{"formula": "Cd6V2Se5O21 (monoclinic, calculated from X-ray cell)", "source": "experimental", "density [g/cm³]": 5.064}
{"formula": "CoO (Fm-3m, rock salt, X-ray density, 303 K)", "source": "experimental", "density [g/cm³]": 6.44}
{"formula": "BeNaPO4 (P21/c, beryllonite)", "source": "experimental", "density [g/cm³]": 2.845}
{"formula": "MgCO3 (magnesite, 298 K)", "source": "experimental", "density [g/cm³]": 2.96}
{"formula": "Ni (relative density, >99% Ni, 298 K)", "source": "experimental", "density [g/cm³]": 8.9}
{"formula": "NiSO4 (Cmcm, orthorhombic (I), X-ray density)", "source": "experimental", "density [g/cm³]": 4.01}
{"formula": "CuBr2 (monoclinic, 293 K)", "source": "experimental", "density [g/cm³]": 4.71}
{"formula": "Cu5FeS4 (P-421c, bornite, tetragonal (below 228 °C))", "source": "experimental", "density [g/cm³]": 5.08}
{"formula": "Se (monoclinic, from specific gravity)", "source": "experimental", "density [g/cm³]": 4.46}
{"formula": "YB6 (cubic, theoretical density)", "source": "experimental", "density [g/cm³]": 3.72}
{"formula": "BeAl2O4 (chrysoberyl, specific gravity)", "source": "experimental", "density [g/cm³]": 3.71}
{"formula": "CuAl4(SO4)(OH)12(H2O)3 (P21, chalcoalumite, measured specific gravity)", "source": "experimental", "density [g/cm³]": 2.29}
{"formula": "SiO2 (amorphous, film, CVD)", "source": "experimental", "density [g/cm³]": 2.2}
{"formula": "HfH1.5", "source": "experimental", "density [g/cm³]": 11.48}
{"formula": "GaAs (F-43m)", "source": "experimental", "density [g/cm³]": 5.34}
{"formula": "Mg28Ge10O48 (Pbam)", "source": "experimental", "density [g/cm³]": 4.09}
{"formula": "Pt0.678Rh0.322 (composition converted from weight percent)", "source": "experimental", "density [g/cm³]": 18.74}
{"formula": "GdC2 (I4/mmm, CaC2 type)", "source": "experimental", "density [g/cm³]": 6.93}
{"formula": "Pa (tetragonal, 298 K)", "source": "experimental", "density [g/cm³]": 15.4}
{"formula": "FeCO3 (siderite, from specific gravity)", "source": "experimental", "density [g/cm³]": 3.96}
{"formula": "Cu3AsS4 (Pmn21, enargite, specific gravity)", "source": "experimental", "density [g/cm³]": 4.4}
{"formula": "ThSe2 (Pnma, PbCl2 type, X-ray density)", "source": "experimental", "density [g/cm³]": 8.5}
{"formula": "Ni2(CO3)(OH)2(H2O) (otwayite, calculated from measured cell)", "source": "experimental", "density [g/cm³]": 3.346}
{"formula": "Zr2TlN (211 MAX phase, theoretical density from lattice parameters)", "source": "experimental", "density [g/cm³]": 9.6}